Measured properties

compound	density (lab-measured) [g/cm³]
NaCl (300 K)	2.16
Na8(Al6Si6O24)Cl2 (sodalite, specific gravity of mineral)	2.17